formula & method & refractive index \\
\hline
KLiMg2Si4O10F2 (at 589 nm, taeniolite, greatest principal value) & experiment & 1.6 \\
CdSe (at 1529.5 nm, hexagonal, point group 6mm, in the basal plane) & experiment & 2.5 \\
Cs2Co(SO4)2(H2O)6 (at 671 nm, greatest principal value) & experiment & 1.5 \\
MgSO4(H2O)5 (at 589 nm, triclinic (pentahydrite), middle principal value) & experiment & 1.5 \\
Al12(SO4)5(OH)26(H2O)20 (at 589 nm, zaherite, poorly crystalline, very fine-grained) & experiment & 1.5 \\
CsF (at 589 nm, sixfold-coordinated structure) & experiment & 1.5 \\
CaMgSi2O6 (at 589 nm, diopside, greatest principal value) & experiment & 1.7 \\
Al2O3 (at 300 nm, sapphire) & experiment & 1.8 \\
BeAl2O4 (chrysoberyl, natural mineral) & experiment & 1.7 \\
CdS (at 10600 nm, along c) & experiment & 2.2 \\
Ge (at 2700 nm) & experiment & 4.1 \\
Ag (film, at 700 nm) & experiment & 0.08 \\
MgBeAl4O8 (at 589 nm, in the basal plane) & experiment & 1.7 \\
Li2SiO3 (at 589 nm, along c) & experiment & 1.6 \\
Mn (at 578 nm, in vacuum) & experiment & 2.6 \\
BaY2F8 (at 589 nm, least principal value) & experiment & 1.5 \\